formula, source, defect level above the valence band [meV]
"GaN (acceptor, N site, doubly negative (D-band), for Zn)", measured, 1420
"GaN (film, substitutional acceptor, activation energy of p-type conductivity, approximate, for Mg)", measured, 170
"GaAs (acceptor binding energy, for Be)", measured, 28
"CuGaSe2 (film, acceptor, approximate thermal activation energy, for Cu vacancy)", measured, 40
"GaAs (acceptor, ground state 1S3/2, low temperature, epitaxial layers, for Be)", measured, 28
"CdTe (shallow acceptor, Te site, for N)", measured, 56
GaAs (for Mg), measured, 30
Ge (for Zn), measured, 83